{"formula": "Au0.85Ni0.15", "source": "measured", "melting point [°C]": 995}
{"formula": "CuInSe2", "source": "measured", "melting point [°C]": 980}
{"formula": "TaBe2", "source": "measured", "melting point [°C]": 1845}
{"formula": "SiC", "source": "measured", "melting point [°C]": 2837}
{"formula": "WCl6 (cubic)", "source": "measured", "melting point [°C]": 275}
{"formula": "GdBa2Cu3O7 (incongruent (peritectic decomposition), in air, oxygen content nominal)", "source": "measured", "melting point [°C]": 1020}
{"formula": "La2Si2O7", "source": "measured", "melting point [°C]": 1750}
{"formula": "Mn2P2O7 (monoclinic)", "source": "measured", "melting point [°C]": 1196}